Measurements on KNbO3 (orthorhombic perovskite, Amm2 setting, 298 K) yield a unit cell of a = 3.981 Å, b = 5.688 Å, c = 5.711 Å.
Measurements on FeOOH (feroxyhyte (δ')) yield a unit cell of a = 2.93 Å, c = 4.6 Å.
Measurements on NaCl (cubic) yield a unit cell of a = 5.64 Å.
Measurements on Sr(Li0.23Nb0.69Ti0.08)O3 (ceramic, cubic perovskite) yield a unit cell of a = 4 Å.
By experiment, one obtains for La1.85Sr0.15CuO4 (K2NiF4 type, tetragonal) a unit cell of a = 3.777 Å, c = 13.226 Å.
By experiment, one obtains for K2ZrSi6O15 (dalyite) a unit cell of a = 7.37 Å, b = 7.73 Å, c = 6.91 Å.
Measurements on ZrSe2 yield a unit cell of a = 3.771 Å, c = 6.129 Å.
Measurements on Am(IO3)3 (β, P2_1/n setting) yield a unit cell of a = 8.871 Å, b = 5.932 Å, c = 15.315 Å.
By experiment, one obtains for Na2TeO4 (orthorhombic) a unit cell of a = 5.798 Å, b = 12.24 Å, c = 5.214 Å.
Measurements on Nb3Sn (Pm-3n, Cr3Si type) yield a unit cell of a = 5.291 Å.
By experiment, one obtains for ScO(OH) (γ, boehmite type) a unit cell of a = 3.245 Å.
Measurements on U (β, 993 K) yield a unit cell of c = 5.656 Å.
Measurements on Ag5Cr3F14 (P4/mnc, powder, chiolite type, tetragonal, 298 K) yield a unit cell of a = 7.281 Å, c = 11.151 Å.
By experiment, one obtains for (PbS)1.14NbS2 (PbS (Q) subcell of misfit layer compound) a unit cell of a = 5.834 Å, b = 5.801 Å, c = 11.902 Å.
Measurements on CuEr3.33Pb1.5S7 (monoclinic) yield a unit cell of a = 13.011 Å, b = 3.931 Å, c = 12.061 Å.
By experiment, one obtains for Co2CrAl (Fm-3m, polycrystal, L2_1, annealed 1100 K, 5 d) a unit cell of a = 5.74 Å.
Measurements on Cu1.94Mg1.06Ba6Sn4S16 (cubic) yield a unit cell of a = 14.565 Å.
By experiment, one obtains for Li2ZnSnS4 (pseudo-merohedrally twinned crystal) a unit cell of a = 6.373 Å, b = 6.729 Å, c = 7.962 Å.
By experiment, one obtains for Ba(Co0.33Ta0.67)O3 (hexagonal ordered perovskite, Ba(Sr0.33Ta0.67)O3 structure) a unit cell of a = 5.776 Å, c = 7.082 Å.
By experiment, one obtains for Pb5Sb8S17 (plagionite) a unit cell of a = 13.47 Å, b = 11.82 Å, c = 19.99 Å.
By experiment, one obtains for NH4Br (Fm-3m, rock salt, 523 K) a unit cell of a = 6.91 Å.
Measurements on Cs2LiErCl6 (Fm-3m, elpasolite (cubic K2NaAlF6 type)) yield a unit cell of a = 10.451 Å.
Measurements on MnSiO3 (rhodonite) yield a unit cell of a = 7.616 Å, b = 11.851 Å, c = 6.707 Å.
By experiment, one obtains for GdNpO4 (Fm-3m, fluorite type) a unit cell of a = 5.403 Å.
By experiment, one obtains for KClO4 (H0_5 type, cubic, 598 K) a unit cell of a = 7.51 Å.
Measurements on Fe3O4 (Fd-3m, powder, spinel, fine-grained, crystallites about 60 nm) yield a unit cell of a = 8.397 Å.
By experiment, one obtains for TiTe2 (P-3m1) a unit cell of c = 6.539 Å.
By experiment, one obtains for Mo9O26 (monoclinic) a unit cell of a = 16.75 Å, b = 4.03 Å, c = 14.45 Å.
By experiment, one obtains for Co3S4 (Fd-3m, spinel) a unit cell of a = 9.406 Å.
By experiment, one obtains for Fe0.6Sb0.4 (P63/mmc, NiAs type) a unit cell of a = 4.13 Å.
By experiment, one obtains for Mn3(Cr(CN)6)2(H2O)6 (powder) a unit cell of a = 10.836 Å.
By experiment, one obtains for Pb24Ag0.2Sn8.8Sb7.8Fe3.74S55.6 (potosiite, full coincidence unit cell) a unit cell of c = 188.06 Å.